Experimental results

Task: give the experimental result for Fe (α, for N, 226 to 1183 K).
Answer: diffusion prefactor D0 0.0049 cm²/s

Task: give the experimental result for Ta (bcc, dilute limit, lowest of three temperature ranges, for H).
Answer: diffusion prefactor D0 2.8e-06 cm²/s